When LiNbO3 (doped with 5.36 mol% Mg, congruent Li/Nb 0.946) is measured, the ferroelectric Curie temperature is 1210 °C. When BaTiO3 (ceramic, no yttrium; sintered with small TiO2 and SiO2 additions) is measured, the ferroelectric Curie temperature is 135 °C. Researchers measured RbTiOPO4 and found that its ferroelectric Curie temperature is 789 °C. Researchers measured BaTiO3 (perovskite, cubic to tetragonal transition) and found that its ferroelectric Curie temperature is 131 °C. When Na0.9Ba0.1Nb0.9Ti0.1O3 (ceramic, perovskite) is measured, the ferroelectric Curie temperature is 235 °C. Researchers measured Sm2(MoO4)3 and found that its ferroelectric Curie temperature is 190 °C. When BaTiO3 (bulk) is measured, the ferroelectric Curie temperature is 120 °C. When Bi0.5Pb0.5Sc0.5Ti0.5O3 (film, rhombohedral perovskite, (001) epitaxial film, from permittivity maximum) is measured, the ferroelectric Curie temperature is 460 °C. Researchers measured NaNbO3 (on cooling, from antiferroelectric phase, strong thermal hysteresis) and found that its ferroelectric Curie temperature is -200 °C. When Bi0.38Sc0.38Pb0.62Ti0.62O3 (ceramic, rhombohedral perovskite) is measured, the ferroelectric Curie temperature is 440 °C. When Ba0.54Sr0.46Nb2O6 (on cooling, doped with 1.0 wt% La2O3) is measured, the ferroelectric Curie temperature is 84 °C. Researchers measured Ba0.9Sr0.1TiO3 (ceramic, diffuse maximum at 1 kHz, submicron grains) and found that its ferroelectric Curie temperature is 100 °C.